formula & method & density [g/cm³] \\
\hline
HgTl2SiTe4 (tetragonal) & experiment & 7.7 \\